Laboratory data

formula & method & Schottky barrier for electrons [eV] \\
\hline
GaAs (sputtered contact, with Mo) & experiment & 0.8 \\
ZnO (diode, ideality factor 2.78, with Cu) & experiment & 0.54 \\
Si (to inversion layer on p-type Si, with ErSi) & experiment & 0.28 \\
SiC (P63mc, (0001) face, 6H, n-type, laterally homogeneous, image-force lowering not corrected, with Pt) & experiment & 1.3 \\
ZnO (acid etched, with Pd) & experiment & 0.6 \\
SiC (P63mc, (0001) face, 6H, n-type, Si-face, contact annealed at 800 C, may have reacted to silicide, with Co) & experiment & 1.3 \\
SiO2 (amorphous, film, photoelectric threshold, metal into oxide, with Cr, 300 K) & experiment & 3.6 \\
Si (n-type Si, with PtSi) & experiment & 0.87 \\
Si (n-type, highest reported value, with Pt, 300 K) & experiment & 0.9 \\
SiC (P63mc, (0001) face, 6H, n-type, Si-face, as-deposited contact, with MoSi2) & experiment & 1 \\
GaAs ((100) face, n-type, no interlayer, with Au) & experiment & 0.89 \\
In0.1Ga0.9N (film, 6e+17 carriers per cm³, n-type, Ir/Au bilayer contact, annealed at 300 C, with Ir) & experiment & 0.74 \\